Reported measurements

Task: give the experimental result for Pb0.98In0.02Te (film, lattice part, n-type, polycrystalline film, 300 K).
Answer: thermal conductivity 1.4 W/(m K)

Q: What thermal conductivity has been measured for Au (Fm-3m, fcc, 293 K)?
A: 310 W/(m K).

Q: What thermal conductivity has been measured for Zr (P63/mmc, alpha, hcp, 298 K)?
A: 20.9 W/(m K).

Q: What thermal conductivity has been measured for SiC (ceramic, sintered and hot isostatically pressed, 1273 K)?
A: 45 W/(m K).

Q: What thermal conductivity has been measured for TiB2 (ceramic, hexagonal, indicative value, 298 K)?
A: 120 W/(m K).

Q: What thermal conductivity has been measured for CaCO3 (calcite, average of literature measurements, mostly 20-35 C, 298 K)?
A: 3.6 W/(m K).

Q: What thermal conductivity has been measured for CuCl (cubic, 500 K)?
A: 0.5 W/(m K).

Q: What thermal conductivity has been measured for Pt (293 to 373 K)?
A: 69 W/(m K).

Task: give the experimental result for Au0.979Co0.021 (cold-drawn, 100 K).
Answer: thermal conductivity 24 W/(m K)

Task: give the experimental result for Ba8Ga16Si30 (type I clathrate, lattice part, 10 K).
Answer: thermal conductivity 1.2 W/(m K)

Q: What thermal conductivity has been measured for Tl0.5Co4Sb11.5Sn0.5 (Im-3, filled skutterudite, lattice part, 298 K)?
A: 2.3 W/(m K).

Q: What thermal conductivity has been measured for MgO (ceramic, 3-7% porosity, 1273 K)?
A: 6.7 W/(m K).

Task: give the experimental result for ZnO (P63mc, polycrystal, wurtzite, fully dense, 473 K).
Answer: thermal conductivity 17.05 W/(m K)

Task: give the experimental result for Sb2Se3 (doped thermoelectric material).
Answer: thermal conductivity 1.4 W/(m K)

Task: give the experimental result for SiO2 (quartz, along c, 300 K).
Answer: thermal conductivity 10 W/(m K)

Task: give the experimental result for TiB2 (ceramic, 298 K).
Answer: thermal conductivity 70 W/(m K)

Q: What thermal conductivity has been measured for TiN (ceramic)?
A: 21.7 W/(m K).

Task: give the experimental result for S.
Answer: thermal conductivity 0.2642 W/(m K)

Task: give the experimental result for SiO2 (amorphous, fused silica, Corning 7940).
Answer: thermal conductivity 1.38 W/(m K)

Task: give the experimental result for ThO2 (2000 K).
Answer: thermal conductivity 2.4 W/(m K)

Task: give the experimental result for BeO (P63mc, ceramic, wurtzite, 373 K).
Answer: thermal conductivity 222 W/(m K)

Task: give the experimental result for Mg (373 K).
Answer: thermal conductivity 167.8 W/(m K)

Task: give the experimental result for CeFe4Sb12 (Im-3, polycrystal, 5.5e+21 carriers per cm³, filled skutterudite, total, 98% dense, 298 K).
Answer: thermal conductivity 1.4 W/(m K)

Q: What thermal conductivity has been measured for BN (ceramic, parallel to pressing direction, 2.08 g/cm3, contains 6% B2O3, 623 K)?
A: 18.1 W/(m K).